composition & method & static permittivity \\
\hline
NaNbO3 (orthorhombic, small-signal, along a, 298 K) & experiment & 76 \\